Values from experiment

When Sc (P63/mmc, (1010) face, α, close-packed hexagonal) is measured, the Vickers hardness is 36 kgf/mm².
When Ta0.6W0.4 (polycrystal, powder metallurgy, read from smoothed curve) is measured, the Vickers hardness is 525 kgf/mm².